- ZnS (pigment average, visible): refractive index (measured) 2.37